{"formula": "SiC (P63mc, 6H, purest material, drift, 300 K)", "source": "lab-measured", "electron mobility [cm²/(V s)]": 400}
{"formula": "WO3 (approximate value, 298 K)", "source": "lab-measured", "electron mobility [cm²/(V s)]": 10}